Measured properties

## CdSe (amorphous Si on cleaved CdSe, with Si, Si's edge is higher)
Experimental results
size of the valence band offset: 1.2 eV

## GaAs (with Ge)
Experimental results
size of the valence band offset: 0.46 eV